Values from experiment

composition, source, refractive index
"SiO2 (amorphous, at 13.4 nm)", experimental, 0.977
"CaSi3Al2O10(H2O)5 (at 589 nm, levynite, along c)", experimental, 1.491